Values from experiment

Experiment gives Fe1.50Cr0.50O3 (α (haematite), doublet, for Fe, 300 K) a quadrupole splitting of 0.38 mm/s. Experiment gives Fe2O3 (R-3c, powder, hematite, size of negative shift in magnetic sextet, natural mineral, for Fe, 300 K) a quadrupole splitting of 0.251 mm/s. Experiments find that FeNi2S4 (Fd-3m, thiospinel (violarite), low-spin octahedral Fe2+, for Fe, 77 K) has a quadrupole splitting of 0.64 mm/s. Experiments find that FeS2 (Pa-3, pyrite, natural sample, for Fe, 110 K) has a quadrupole splitting of 0.624 mm/s. Experiment gives GdCu4Al8 (I4/mmm, ThMn12 type, for Gd) a quadrupole splitting of 0.3 mm/s. Experiment gives Fe2SiO4 (fayalite, for Fe, 4.2 K) a quadrupole splitting of 3.08 mm/s. Experiments find that FeTiO3 (ilmenite, Fe2+, for Fe, 298 K) has a quadrupole splitting of 0.71 mm/s. Experiments find that SbCl5 (polycrystal, given as e2qQ, negative sign; frozen liquid, for Sb, 78 K) has a quadrupole splitting of 4.4 mm/s. Experiment gives FeF2 (paramagnetic, above Néel temperature, approximate, for Fe) a quadrupole splitting of 2.8 mm/s. Experiments find that EuFeO3 (for Eu, 78.1 K) has a quadrupole splitting of 7.07 mm/s. Experiments find that NiFeF5(H2O)7 (powder, Fe3+ second of two fitted sites, for Fe, 300 K) has a quadrupole splitting of 0.36 mm/s. Experiments find that Fe0.89S (pyrrhotite, octahedral Fe2+, 41% component, magnetically split, for Fe, 285 K) has a quadrupole splitting of 0.48 mm/s.